compound, source, monoclinic angle β [°]
N2H5BF4, measured, 113
(NH4)2Fe(H2O)6(SO4)2 (mohrite), measured, 107
Gd4I5C, measured, 103
MgTl2(PO3)4, measured, 102
NpF4 (monoclinic), measured, 126
"CaMn3Fe2(PO4)4(OH)2(H2O)8 (jahnsite-(CaMnMn), P2/a setting)", measured, 110
Pb7As9S20 (rathite III), measured, 90
"Na2CO3 (γ, average structure of incommensurate phase, 293 K)", measured, 101
Tl4S3 (monoclinic), measured, 104
Mg5Si6 (β″), measured, 105
"S2NAsF6 (monoclinic, 293 K)", measured, 91
"NaLiAl4Si2O10(OH)2 (ephesite-2M1, 298 K)", measured, 95